MnFe2O4 (Fd-3m, spinel, rapidly cooled from melting point, 4.2 K) | measured | saturation moment per atom 0.651 μB
TbAl2 (Fd-3m, C15) | measured | saturation moment per atom 2.87 μB